Experimental results

Researchers measured InN (approximate) and found that its electron affinity is 5.8 eV. When ZnO (from conduction band minimum energy level) is measured, the electron affinity is 4.2 eV. When SiC (P63mc, 4H, 300 K) is measured, the electron affinity is 3.6 eV. Researchers measured Na2KSb (film, without caesium, approximate) and found that its electron affinity is 1 eV. Researchers measured Ar (solid, from conduction band minimum V0 relative to vacuum, 82 K) and found that its electron affinity is -0 eV. When Na2KSb (photocathode with trace Cs (Na2KSb:Cs), approximate) is measured, the electron affinity is 0.55 eV. Researchers measured Ge (diamond, 298 K) and found that its electron affinity is 4.13 eV. When C60 (fullerite) is measured, the electron affinity is 3.8 eV. Researchers measured C (Fd-3m, diamond, bare surface, without hydrogen) and found that its electron affinity is 0.37 eV. When SnO2 (film, 10% Mg-doped, spin-coated) is measured, the electron affinity is 4.85 eV. Researchers measured CdTe (F-43m, zinc blende, 300 K) and found that its electron affinity is 4.28 eV. When Ge (300 K) is measured, the electron affinity is 4.13 eV. When PbTe (77 K) is measured, the electron affinity is 4.6 eV. When ZnO (quoted as conduction band energy) is measured, the electron affinity is 4.3 eV. When GeTe (2e+20 carriers per cm³, from Al-Al2O3-GeTe junction) is measured, the electron affinity is 4.2 eV. When ZnO (approximate) is measured, the electron affinity is 4.2 eV. Researchers measured InSb (300 K) and found that its electron affinity is 4.59 eV. When SnO2 (F-doped, transparent conductor) is measured, the electron affinity is 4.8 eV. When Te (298 K) is measured, the electron affinity is 4.44 eV. Researchers measured GaAs (n-type, net donors 1e16 cm-3) and found that its electron affinity is 4.06 eV. Researchers measured InAs (298 K) and found that its electron affinity is 4.92 eV. Researchers measured SnO2 (film, 7.5% Mg-doped, spin-coated) and found that its electron affinity is 4.88 eV. When Cu2S (p-type) is measured, the electron affinity is 4.2 eV. Researchers measured Na2KSb (film, approximate, without Cs treatment) and found that its electron affinity is 1 eV.